For LaNi4Cu, the gap is zero.

For CeCu3Al2, the gap is zero.